PbS (Fm-3m, rock salt, transverse, 77 K) by measurement -> hole mass 0.1 m_e
PbS (approximate) by measurement -> hole mass 0.1 m_e
Bi2Te3 (band curvature mass, one valley, longitudinal, 298 K) by measurement -> hole mass 0.207 m_e
GaN (hexagonal, 298 K) by measurement -> hole mass 0.6 m_e